Values from experiment

composition, source, melting point [°C]
"Sn (white tin, tetragonal)", measured, 231.88
Li3Bi (BiF3 type), measured, 1145